[experimental] CsH3(SeO3)2 (P-1, phase I, Se(1)-O(1), for Se-O, 298 K): bond length = 1.735 Å
[experimental] La (to 6 neighbours in same close-packed layer, for La-La, 298 K): bond length = 3.774 Å
[experimental] Cs2Re2Cl8(H2O) (hydrated Re2Cl8(H2O)2 anion in the cell, for Re-Re): bond length = 2.252 Å
[experimental] Ba0.98La0.01333TiO3 (Ti-O2 bond, for Ti-O): bond length = 1.998 Å
[experimental] Fe4N (Pm-3m, γ', for Fe-Fe): bond length = 2.68 Å
[experimental] Cs2Ti3Nb12Cl27O8 (mean within Nb6 cluster, for Nb-Nb): bond length = 2.929 Å
[experimental] SnCl3(PO2Cl2)(POCl3) (in PO2Cl2 group, one of two inequivalent bonds, for P-O): bond length = 1.485 Å
[experimental] Cs2NaUCl6 (for U-Cl): bond length = 2.73 Å